Q: What unit cell has been measured for K2TiO3 (orthorhombic)?
A: a = 10.04 Å, b = 6.95 Å, c = 5.46 Å.